compound, source, formation enthalpy [kJ/mol]
"CuO (monoclinic, 298 K)", measured, -155
BiCl (298 K), measured, -131
OsS2 (298 K), measured, -146.4
AlAsO4 (298.15 K), measured, -1431.1